Measured properties

composition	monoclinic angle β (experimental) [°]
Al4(PO4)3(OH)3 (trolleite, monoclinic)	99.9
Na0.77CoO2 (powder, monoclinic, ABCABC oxygen packing)	111.3
TiO2 (bronze, TiO2(B))	107.3
AgPb3MnSb5S12 (uchucchacuaite, monoclinic, second sample)	90.017
Pb2Sb2S5 (monoclinic)	114.5
As2S3 (orpiment)	109.76
Pb2Cu(CrO4)(PO4)(OH) (vauquelinite)	94
Cs0.25MoO3 (blue monoclinic bronze)	119.44